## Mo (100 K)
Experimental results
density: 10260 kg/m³

## H2O (ice, 253 K)
Experimental results
density: 920.2 kg/m³

## Bi (solid at the melting point, 544 K)
Experimental results
density: 9701 kg/m³

## HgCr2O4 (cubic F)
Experimental results
density: 7540 kg/m³

## Au (cast, approximate, 293 K)
Experimental results
density: 19300 kg/m³

## Pr2(SO4)3(H2O)8 (286 K)
Experimental results
density: 2827 kg/m³

## W (drawn)
Experimental results
density: 19300 kg/m³

## Ag2O (290 K)
Experimental results
density: 7143 kg/m³